LiCl (Fm-3m, rock salt, from stiffness constants, along [100]) by measurement -> Poisson's ratio 0.31
KNa3Al4Si4O16 (nepheline, hexagonal, Hill average of single-crystal stiffnesses, 298 K) by measurement -> Poisson's ratio 0.23
Ca0.07Ba0.23Co3.95Ni0.05Sb12 (Im-3, polycrystal, filled skutterudite, 96% dense, ball milled and hot pressed, 298 K) by measurement -> Poisson's ratio 0.22
BN (cubic) by measurement -> Poisson's ratio 0.15